Reported measurements

formula, source, superconducting temperature [K]
"Pr2Ba4Cu7O14.28 (polycrystal, onset, vacuum-reduced and quenched)", experimental, 26
"CeCu2Si2 (tetragonal, S-type (superconducting) sample)", experimental, 0.6
"Sr0.6K0.4Fe2As2 (polycrystal, Nb-sheathed powder-in-tube wire)", experimental, 35.3
"Ta3Sn (Pm-3n, A15)", experimental, 8.3
In3.2Mo15Se19, experimental, 3.74
As3Sn4, experimental, 1.19
"La1.85Ba0.15CuO4 (I4/mmm, K2NiF4 type, onset, approximate; zero resistance below about 19 K)", experimental, 33
Bi2Sr2Ca2Cu3O10 (approximate value), experimental, 110
"HgBa2CaCu2O6.31 (Hg1212, onset)", experimental, 98
"Lu0.75Th0.25Rh4B4 (CeCo4B4 type, tetragonal)", experimental, 11.9
"Y2O2Bi (I4/mmm, polycrystal, ThCr2Si2 type, as-synthesized sample A, c/a 3.421)", experimental, 1.85
"Nb0.76Sn0.24 (Pm-3n, A15)", experimental, 18.1
Re, experimental, 1.69
Pd1.5Te2, experimental, 2.21
Hg0.8Tl0.2Ba2Ca2Cu3O8.33 (nominal composition), experimental, 138
MgCNi3, experimental, 8